formula	Néel temperature (measured) [K]
MnCO3 (rhombohedral, weak ferromagnetism below TN)	32.5
Tm (longitudinal amplitude-modulated to paramagnetic transition)	58
KCuF3 (approximate, A-type antiferromagnet)	38
V2O3 (approximate, coincides with metal-insulator transition)	168
Sr2DyRuO6 (double perovskite)	44
TlMnF3	76
CaMnO3 (perovskite)	130
DyFeO3 (distorted perovskite)	645
YBa2Cu2.2Co0.8O6.91 (powder)	435
TbCu4Al (P6/mmm, CaCu5 type)	37
CuCl2(H2O)2 (weak field parallel to a axis)	4.293
KCrF4 (Pnma, α)	4